Measured properties

composition, source, melting point [°C]
Pt0.908Ru0.092 (liquidus temperature), measured, 1795
Li2SO4 (α (cubic)), measured, 870
"TiCu4 (β, incongruent, peritectic)", measured, 885
NaGa(PO3)4 (incongruent), measured, 700
BiF5, measured, 151
Y5S7, measured, 1630
Li2Al2Si8O20, measured, 1400
TlFeS2 (raguinite), measured, 659
"MgO (periclase, congruent)", measured, 2825
NaNbCl6 (table footnote: melts with decomposition), measured, 430
"YbI2 (P-3m1, CdI2 type)", measured, 772
"Ba7Al13 (P-3m1, trigonal, listed as BaAl2, stoichiometry later revised to Ba7Al13)", measured, 914
Cu, measured, 1085
MoSi2 (tetragonal), measured, 2030
Cs3PrF6 (congruent), measured, 920
KNO2, measured, 437